- Fe2O3 (powder, maghemite, Fe3+, sites unresolved; natural sample, for Fe, 298 K): hyperfine field (experimental) 49.08 T
- BaCrFe11O19 (P63/mmc, magnetoplumbite, 4f2 site, for Fe, 298 K): hyperfine field (experimental) 51.4 T